Values from experiment

Task: give the experimental result for ZnO (P63mc, wurtzite, 298 K).
Answer: electronic permittivity 3.7

Q: What electronic permittivity has been measured for PbTe?
A: 31.8.

Q: What electronic permittivity has been measured for Pb0.64Sn0.36Te (4.8e+18 carriers per cm³, p-type, 300 K)?
A: 50.

Task: give the experimental result for RbI (at 589 nm, at sodium D line, not extrapolated to infinite wavelength).
Answer: electronic permittivity 2.714

Task: give the experimental result for SnO2 (P42/mnm, rutile, in the basal plane).
Answer: electronic permittivity 3.78

Task: give the experimental result for ZnS (from n squared).
Answer: electronic permittivity 5.1

Q: What electronic permittivity has been measured for GaN (P63mc, wurtzite)?
A: 5.

Task: give the experimental result for CaF2 (Fm-3m, fluorite, 200 K).
Answer: electronic permittivity 2.044

Q: What electronic permittivity has been measured for Te (square of the index at 7-20 um, in the basal plane)?
A: 23.

Task: give the experimental result for CaF2 (Fm-3m, fluorite, at optical frequencies, natural mineral).
Answer: electronic permittivity 2.06

Task: give the experimental result for InAs0.05Sb0.95 (polycrystal, cubic, n-type, measured at 6 um, 300 K).
Answer: electronic permittivity 12.8

Task: give the experimental result for ZnSiP2 (along c, 300 K).
Answer: electronic permittivity 9.68

Q: What electronic permittivity has been measured for CuBr (F-43m, zincblende)?
A: 4.08.

Task: give the experimental result for C (Fd-3m, diamond, from n squared).
Answer: electronic permittivity 5.7

Q: What electronic permittivity has been measured for ZrSiO4 (zircon, at optical frequencies, approximate)?
A: 3.84.

Task: give the experimental result for TlBr.
Answer: electronic permittivity 5.41

Task: give the experimental result for C (298 K).
Answer: electronic permittivity 5.7

Task: give the experimental result for MgAl2O4 (square of refractive index, labelled sodium D line).
Answer: electronic permittivity 2.95

Q: What electronic permittivity has been measured for TiO2 (P42/mnm, rutile, in the basal plane)?
A: 6.

Q: What electronic permittivity has been measured for HgS (α, along c)?
A: 7.9.

Task: give the experimental result for AgBr (298 K).
Answer: electronic permittivity 4.62

Q: What electronic permittivity has been measured for CdS (P63mc, wurtzite, along a)?
A: 5.32.

Task: give the experimental result for KCl (Fm-3m, sylvite, at optical frequencies).
Answer: electronic permittivity 2.2

Task: give the experimental result for ZnO (P63mc, wurtzite, averaged).
Answer: electronic permittivity 4

Task: give the experimental result for Al2SiO5 (sillimanite, at optical frequencies, along a).
Answer: electronic permittivity 2.78

Task: give the experimental result for InP (amorphous, film, as-deposited, optical data extrapolated to zero energy).
Answer: electronic permittivity 13.7

Task: give the experimental result for Al2O3 (amorphous).
Answer: electronic permittivity 3.2

Q: What electronic permittivity has been measured for InSe (hexagonal, along c)?
A: 4.9.

Task: give the experimental result for Si (diamond).
Answer: electronic permittivity 11.7

Q: What electronic permittivity has been measured for RbCl?
A: 2.19.

Q: What electronic permittivity has been measured for LiBr (Fm-3m, rocksalt, long-wavelength electronic)?
A: 3.

Q: What electronic permittivity has been measured for GaAs?
A: 10.92.